composition & method & Néel temperature [K] \\
\hline
La2CuO4 (orthorhombic, onset, as-grown, oxygen content not fixed) & experiment & 70 \\
Eu & experiment & 90.5 \\
DyFeO3 (Pnma, orthorhombic Pbnm perovskite, ordering of Fe spins, canted, approximate, for Fe) & experiment & 645 \\
LaMnO3 (paramagnetic to canted antiferromagnetic) & experiment & 140 \\
NaFeAs (approximate) & experiment & 40 \\
La1.88Ba0.12CuO4 (TLT, Cu spin ordering, x approximately 0.12) & experiment & 38 \\
CeOs4Sb12 (skutterudite, zero field, SDW-like order) & experiment & 0.9 \\
MnF2 & experiment & 66.5 \\
La0.5Bi0.5Fe0.5Mn0.5O3 (perovskite) & experiment & 240 \\
Pr0.5Sr0.5MnO3 (approximate; first-order ferromagnetic to antiferromagnetic transition) & experiment & 140 \\
CeMg3 (Fm-3m, BiF3 type) & experiment & 2.6 \\
YBa2Cu3O6.25 (plane Cu2 ordering) & experiment & 290 \\
Er2Ti2O7 (pyrochlore) & experiment & 1.2 \\
Dy3Al5O12 (garnet) & experiment & 2.5 \\
MnO2 & experiment & 94 \\
CeS (Fm-3m, NaCl type) & experiment & 8.35 \\
MnS2 & experiment & 47.93 \\
Ce (β) & experiment & 12 \\
Sr2.5Ca11.5Cu24O41 (approximate; magnetic structure unresolved) & experiment & 2.3 \\
Mn3.5Co0.5N (antiperovskite, ferrimagnetic to noncollinear antiferromagnetic) & experiment & 256 \\
La1.96Y0.04CuO4 (powder, approximate, from NMR line broadening) & experiment & 200 \\
Dy (upper limit of helical magnetic structure) & experiment & 178 \\
KMnF3 & experiment & 88 \\
TlMnCl3 & experiment & 120 \\
Cu3B2O6 & experiment & 10 \\
MnTe (approximate) & experiment & 310 \\
DyCrO3 (Cr sublattice ordering) & experiment & 146.4 \\
Pr0.625Ca0.375MnO3 (ceramic, orthorhombic perovskite, approximate, kink in M(T) in 6 T field, charge-ordered phase) & experiment & 160 \\
NH4CoF3 & experiment & 124.5 \\
ErRhSi (Pnma, TiNiSi type) & experiment & 12 \\
Mn2N (approximate) & experiment & 301 \\
Bi0.57Sr0.4La0.03FeO3 (nanocrystalline, crystallites 13-26 nm) & experiment & 620 \\